Values from experiment

compound, source, density [g/cm³]
NaAlSi2O6(H2O) (analcime), experimental, 2.2
"Be3Al2Si6O18 (beryl, yellow variety)", experimental, 2.7
"CoCr2O4 (Fd-3m, spinel)", experimental, 5.2
"AlO(OH) (Cmcm, boehmite, 299 K)", experimental, 3.071
"K (Im-3m, bcc (A2), 293 K)", experimental, 0.8621
W (lattice density), experimental, 19.3
"RbBr (Fm-3m, rock salt, X-ray density, 295 K)", experimental, 3.359
MoF5, experimental, 3.5
"Ba4Mn2Si2Te9 (orthorhombic, calculated from X-ray cell)", experimental, 5.267
"NaCl (halite, specific gravity, rounded)", experimental, 2.1
"Al(OH)3 (P21/c, hydrargillite (gibbsite))", experimental, 2.36
"NaAlSi3O8 (albite, artificial, 298 K)", experimental, 2.597
"H2O (P63/mmc, ice Ih, 273 K)", experimental, 0.917
Mo2B5 (hexagonal), experimental, 7.2
CsCaVO4(H2O)6.5 (hexagonal), experimental, 2.22
"Mg7Si8O22(OH)2 (anthophyllite, 298 K)", experimental, 2.85